Laboratory data

Experiment gives MgF2 (at 1000 nm, in the basal plane) a refractive index of 1.373.